{"formula": "Yb(NH2)2 (I41/amd, tetragonal)", "source": "experimental", "unit cell": "a = 5.193 Å, c = 10.419 Å"}
{"formula": "CO (solid, 20.65 K)", "source": "experimental", "unit cell": "a = 5.63 Å"}
{"formula": "KNiGa2(PO4)3(H2O)2 (monoclinic, 150 K)", "source": "experimental", "unit cell": "a = 13.21 Å, b = 10.173 Å, c = 8.813 Å"}
{"formula": "Mo2C (cph (L'_3))", "source": "experimental", "unit cell": "c = 4.727 Å"}
{"formula": "Sm4CrSi3NO12 (P63, apatite-like)", "source": "experimental", "unit cell": "a = 9.469 Å, c = 6.89 Å"}
{"formula": "NaCrO2 (O3)", "source": "experimental", "unit cell": "a = 2.96 Å, c = 15.94 Å"}
{"formula": "EuNd2O4 (CaFe2O4 type)", "source": "experimental", "unit cell": "a = 10.14 Å, b = 12.16 Å"}
{"formula": "Cu8Si8O22(OH)4(H2O) (planchéite)", "source": "experimental", "unit cell": "b = 19.043 Å, c = 5.269 Å"}